Reported measurements

formula & method & static permittivity \\
\hline
PbMg0.5Nb0.5O2.75 (ceramic, perovskite, at 1 kHz, relaxor, nominal composition, 298 K) & experiment & 4460 \\
K0.5Na0.5NbO3 (ceramic, spark plasma sintered, submicron grains, approximate) & experiment & 700 \\